- YFe2 (Fd-3m, C15): unit cell (experimental) a = 7.37 Å